The band gap of AuGa is 0 eV, as it is metallic. Ga3Zr5 is a metallic conductor, and has no band gap.